Measured properties

CaCrO4 (I41/amd) was studied experimentally, and its density equals 3.1 g/cm³.
GdSi2 (tetragonal) was studied experimentally, and its density equals 6.2 g/cm³.